Values from experiment

| formula | Néel temperature [K], lab-measured |
|---|---|
| GdBa2Cu3O7 (Gd sublattice ordering, superconducting sample, oxygen content printed as 6-delta) | 2.23 |
| Cr2F5 | 40 |